Researchers measured La3Ga5SiO14 (langasite type) and found that its piezoelectric coefficient d11 is 6.075 pC/N.

When La3Ga5SiO14 (langasite) is measured, the piezoelectric coefficient d11 is 6.3 pC/N.

Researchers measured Ca3TaGa3Si2O14 (langasite type, 298 K) and found that its piezoelectric coefficient d11 is 4 pC/N.

Researchers measured AlPO4 (berlinite) and found that its piezoelectric coefficient d11 is -3 pC/N.

When Se is measured, the piezoelectric coefficient d11 is 63 pC/N.

When SiO2 (quartz, magnitude, longitudinal effect, along a) is measured, the piezoelectric coefficient d11 is 2.3 pC/N.

Researchers measured SiO2 (α-quartz) and found that its piezoelectric coefficient d11 is -2.13 pC/N.

When SiO2 (quartz) is measured, the piezoelectric coefficient d11 is -2.3 pC/N.

When SiO2 (quartz, approximate value) is measured, the piezoelectric coefficient d11 is 2.3 pC/N.

When SiO2 (P3121, α-quartz) is measured, the piezoelectric coefficient d11 is -2.25 pC/N.

When SiO2 (quartz, 298 K) is measured, the piezoelectric coefficient d11 is 2.31 pC/N.

When AlPO4 (sign given as ±) is measured, the piezoelectric coefficient d11 is 3.3 pC/N.

When SiO2 (quartz, left-handed quartz; sign negative for right-handed) is measured, the piezoelectric coefficient d11 is 2.31 pC/N.